Laboratory data

By experiment, one obtains for FeOOH (goethite, corrosion deposit, for Fe, 298 K) a hyperfine field of 36 T.